Experiments find that Cu0.55Ni0.45 (wrought; nominal 55Cu-45Ni) has a density of 8.9 g/cm³.
Experiment gives Pb2Mg2Si2O7(OH)2 (molybdophyllite) a density of 4.72 g/cm³.
Experiments find that Au (commercial purity, 298 K) has a density of 19.32 g/cm³.
Experiment gives TiAl a density of 3.76 g/cm³.
Experiments find that MgCO3(H2O)3 (nesquehonite, printed as specific gravity) has a density of 1.85 g/cm³.
Experiment gives ZnSe (Irtran 4) a density of 5.27 g/cm³.
Experiment gives SrCO3 (Pnma, strontianite) a density of 3.736 g/cm³.
Experiments find that BeSO4 (tetragonal, 298 K) has a density of 2.5 g/cm³.
Experiments find that LiAlSi4O10 (petalite, 298 K) has a density of 2.391 g/cm³.
Experiments find that S (85 K) has a density of 2.0989 g/cm³.
Experiment gives PrH2 a density of 5.65 g/cm³.
Experiment gives (NH4)2S2O8 (298 K) a density of 2 g/cm³.
Experiments find that CuB(OH)4Cl (P4/n, bandylite, from X-ray cell) has a density of 2.81 g/cm³.
Experiments find that Zn4(PO4)2(OH)2(H2O)3 (spencerite, calculated from lattice constants) has a density of 3.253 g/cm³.
Experiments find that MnO2 (P42/mnm, pyrolusite, specific gravity of mineral) has a density of 5 g/cm³.
Experiments find that Ca3Al2O6(H2O)6 (cubic) has a density of 2.53 g/cm³.
Experiment gives ZnO a density of 5.7 g/cm³.
Experiment gives Cs2TeCl6 (Fm-3m, K2PtCl6 type, 298 K) a density of 3.5 g/cm³.
Experiments find that CeN (Fm-3m, NaCl type) has a density of 7.89 g/cm³.
Experiment gives PtS a density of 10.06 g/cm³.
Experiment gives KSn2Li3Si12O30 (P6/mcc, brannockite) a density of 2.98 g/cm³.
Experiments find that Pa2F9 (bcc) has a density of 6.83 g/cm³.
Experiments find that MgAl2O4 (ceramic, spinel, true specific gravity, refractory brick) has a density of 3.6 g/cm³.
Experiments find that Y3Fe27.4V1.6 (C2/m, powder) has a density of 7.267 g/cm³.